Values from experiment

formula, source, heat capacity [cal/(mol K)]
Y (323 K), measured, 6.57
"Sn (grey tin, 273 K)", measured, 5.89
"Ca3Al2(SiO4)3 (grossular, 298 K)", measured, 77.232
H3PO4 (298.16 K), measured, 25.35
NbC (298 K), measured, 8.88
"ZrF4 (α, 298 K)", measured, 24.719
ZrSiO4 (297 to 372 K), measured, 26.7
"Pd (Fm-3m, fcc)", measured, 6.21
EuCl3 (298.15 K), measured, 25.57
Au, measured, 6.17
"Ag (cold-rolled, 273 K)", measured, 6.034
SiC (298.15 K), measured, 6.37